Values from experiment

composition, source, standard entropy [J/(mol K)]
"SiO2 (α-quartz, assessed for consistency with phase equilibria, 298 K)", measured, 41
"MnCl2(H2O)4 (P21/c, 298 K)", measured, 303
Cu (298 K), measured, 33
"Ca (fcc, 298 K)", measured, 42
SnO (298 K), measured, 56
BaCO3 (298 K), measured, 112
Ca3V2O8 (298 K), measured, 275
MoTe2, measured, 115